Ag₂PbSiS₄ is a semiconductor. Its gap is 1.87 eV.

BaGa₂SiS₆ ($E_g$ = 3.75 eV) is a wide-gap material.